Values from experiment

Measurements on NdFeO3 (Pnma, X-ray density) yield a density of 6.96 g/cm³. By experiment, one obtains for KInSnSe4 (α, tetragonal, calculated from X-ray cell) a density of 4.353 g/cm³. By experiment, one obtains for Al4(SO4)(OH)10(H2O)5 (felsöbányaite) a density of 2.33 g/cm³. By experiment, one obtains for BaMg(CO3)2 (R32, norsethite, natural) a density of 3.74 g/cm³. By experiment, one obtains for CaY2Se4 (rhombohedral CaHo2Se4 type) a density of 4.47 g/cm³. By experiment, one obtains for HfC (Fm-3m, NaCl type) a density of 12.7 g/cm³. By experiment, one obtains for Mn2(OH)3Cl (kempite, orthorhombic, specific gravity of mineral) a density of 2.94 g/cm³. By experiment, one obtains for Ho (hexagonal) a density of 8.803 g/cm³.